Experimental results

Experiments find that HoNi2B2C (77 K) has an elastic constant C66 of 151.5 GPa.

Experiment gives La3Ga5.5Nb0.5O14 (langanite) an elastic constant C66 of 41.16 GPa.

Experiment gives Mg2SiO4 (forsterite (olivine), 298 K) an elastic constant C66 of 80.9 GPa.

Experiment gives CsH2AsO4 an elastic constant C66 of 1.7 GPa.

Experiments find that Hg (trigonal, solid mercury) has an elastic constant C66 of 3.56 GPa.

Experiments find that RbH2AsO4 has an elastic constant C66 of 4.31 GPa.

Experiment gives GaN (P63mc, film, wurtzite, 298 K) an elastic constant C66 of 115 GPa.

Experiments find that Fe2SiO4 (fayalite (olivine), adiabatic, recommended values, 298 K) has an elastic constant C66 of 57 GPa.

Experiment gives AlN (P63mc, wurtzite, obtained as (C11-C12)/2, 300 K) an elastic constant C66 of 135 GPa.

Experiments find that Li2B4O7 (298 K) has an elastic constant C66 of 48.2 GPa.

Experiments find that Sn (tetragonal, 298 K) has an elastic constant C66 of 22.6 GPa.

Experiments find that Na0.44Ca0.56Al1.56Si2.44O8 (plagioclase) has an elastic constant C66 of 37.6 GPa.

Experiment gives KAlSi3O8 (microcline feldspar, 298 K) an elastic constant C66 of 36.1 GPa.

Experiment gives KH2PO4 (tetragonal, 298 K) an elastic constant C66 of 6.28 GPa.

Experiments find that Mg1.84Fe0.16SiO4 (olivine, 298 K) has an elastic constant C66 of 79.7 GPa.

Experiments find that NaAlSi3O8 (albite, 298 K) has an elastic constant C66 of 32 GPa.

Experiment gives Fe2SiO4 (fayalite (olivine), 298 K) an elastic constant C66 of 57 GPa.

Experiment gives ZrSiO4 (zircon, nonmetamict, 298 K) an elastic constant C66 of 48.3 GPa.

Experiments find that Al2O3 (R-3c, corundum, adiabatic) has an elastic constant C66 of 168 GPa.

Experiments find that ZnO (P63mc, wurtzite) has an elastic constant C66 of 43.9 GPa.

Experiment gives CaMoO4 (powellite, 298 K) an elastic constant C66 of 45.8 GPa.

Experiment gives Y an elastic constant C66 of 24.7 GPa.

Experiment gives Mg2GeO4 (olivine, 298 K) an elastic constant C66 of 71 GPa.

Experiments find that Mg (P63/mmc, hcp, 240 K) has an elastic constant C66 of 17.38 GPa.

Experiments find that Mg2SiO4 (forsterite (olivine)) has an elastic constant C66 of 80.9 GPa.

Experiments find that Na0.76Ca0.24Al1.24Si2.76O8 (plagioclase, twinned natural crystal, treated as monoclinic) has an elastic constant C66 of 33.3 GPa.

Experiments find that Ba2NaNb5O15 (orthorhombic, constant electric field) has an elastic constant C66 of 76 GPa.

Experiments find that Sn (tetragonal, adiabatic, 288 K) has an elastic constant C66 of 23.4 GPa.

Experiments find that Ru (hexagonal, 298 K) has an elastic constant C66 of 187.4 GPa.

Experiments find that (NH4)2BeF4 (220 K) has an elastic constant C66 of 9.58 GPa.

Experiment gives Be3Al2Si6O18 (beryl) an elastic constant C66 of 86.6 GPa.

Experiments find that KH2PO4 (293 K) has an elastic constant C66 of 6.21 GPa.